Laboratory data

PbTe | measured | zone-centre LO phonon 110 cm⁻¹
SrF2 | measured | zone-centre LO phonon 389 cm⁻¹
AlN (E1, 298 K) | measured | zone-centre LO phonon 916 cm⁻¹
CdSe (F-43m, film, sphalerite) | measured | zone-centre LO phonon 205 cm⁻¹
BN (zincblende) | measured | zone-centre LO phonon 1305 cm⁻¹
GaN (F-43m, zincblende) | measured | zone-centre LO phonon 739 cm⁻¹
ZnO (P63mc, film, wurtzite, E1, nitrogen-doped sputtered film, defect-activated peak, 298 K) | measured | zone-centre LO phonon 590 cm⁻¹
HgSe (298 K) | measured | zone-centre LO phonon 163 cm⁻¹
InN (P63mc, wurtzite, E1, 647 nm excitation, 300 K) | measured | zone-centre LO phonon 598 cm⁻¹
GaP (298 K) | measured | zone-centre LO phonon 410 cm⁻¹
In0.3Ga0.7As (film, InAs-like mode, carbon-doped p-type, x approximately 0.3, 298 K) | measured | zone-centre LO phonon 232 cm⁻¹
GaN (P63mc, wurtzite, polar optical phonon) | measured | zone-centre LO phonon 736 cm⁻¹
ZnS (polar optical phonon) | measured | zone-centre LO phonon 357 cm⁻¹
AlN (P63mc, wurtzite, A1, approximate value, along c) | measured | zone-centre LO phonon 893 cm⁻¹
AlN (F-43m, zincblende) | measured | zone-centre LO phonon 897 cm⁻¹
CdS0.54Se0.46 (A1, lower of two modes, along c) | measured | zone-centre LO phonon 204 cm⁻¹
AlN (hexagonal, E1) | measured | zone-centre LO phonon 912 cm⁻¹
InAs (strain-free) | measured | zone-centre LO phonon 240 cm⁻¹
LiF | measured | zone-centre LO phonon 665 cm⁻¹
Hg0.8Cd0.2Te (zinc blende, CdTe-like mode, LO and TO not resolved, p-type, 77 K) | measured | zone-centre LO phonon 156 cm⁻¹
InSb (cubic) | measured | zone-centre LO phonon 200 cm⁻¹
EuS (300 K) | measured | zone-centre LO phonon 266 cm⁻¹
RbF | measured | zone-centre LO phonon 286 cm⁻¹
GaP (film, N-doped epitaxial sample, from shift of NN3 line, 5 K) | measured | zone-centre LO phonon 405 cm⁻¹